Measured properties

compound, source, unit cell
"LaMnO3.079 (perovskite, pseudocubic monoclinic cell, beta 90 deg 59 min, annealed at 1 atm O2)", measured, "a = 3.937 Å, b = 3.877 Å, c = 3.937 Å"
"Ru2MnGe (Fm-3m, L21, 298 K)", measured, a = 5.985 Å
"RbCr(SO4)2(H2O)12 (Pa-3, α-alum)", measured, a = 12.26 Å
"Na2OsF6 (II, Na2SnF6 type)", measured, "a = 5.07 Å, b = 5.07 Å, c = 11.6 Å"